## Ba0.56Sr0.44TiO3 (film, at 1 MHz, MOCVD film on p-Si)
Measured results
static permittivity: 220

## TiO2 (rutile, in the basal plane)
Measured results
static permittivity: 85.8

## BaTiO3 (ceramic, poled ceramic)
Measured results
static permittivity: 1900

## AlN (bulk, orientation average)
Measured results
static permittivity: 8.9

## Pb(Mn0.3333Nb0.6667)0.07(Ni0.3333Nb0.6667)0.10(Zr0.5Ti0.5)0.83O3 (ceramic, with ZnO and Nb2O5 additions, sintered at 940 C)
Measured results
static permittivity: 1667

## La2Ti2O7
Measured results
static permittivity: 38

## Ca5Nb2Ti0.4Hf0.6O12 (ceramic, at microwave frequency (about 4 GHz))
Measured results
static permittivity: 32

## Si (at 0.1 GHz)
Measured results
static permittivity: 11.8

## (Bi0.98Na0.755K0.15Li0.075)0.5Ba0.02TiO3 (at 1 kHz)
Measured results
static permittivity: 1040

## Al2O3 (R-3c, sapphire, 1 kHz to 1 GHz, in the basal plane, 573 K)
Measured results
static permittivity: 9.6

## Ca0.35La0.65Ti0.35Al0.65O3 (ceramic, microwave)
Measured results
static permittivity: 37

## KTiOAsO4 (orthorhombic, unclamped, along axis 2)
Measured results
static permittivity: 12

## HIO3 (eps11, at 1 kHz, along a, 298 K)
Measured results
static permittivity: 7.5

## Bi12GeO20 (clamped, 298 K)
Measured results
static permittivity: 38

## AlN (approximate value)
Measured results
static permittivity: 9

## Ba0.6Sr0.4TiO3 (ceramic, perovskite, at 100 kHz, over 90% dense, paraelectric, 298 K)
Measured results
static permittivity: 5000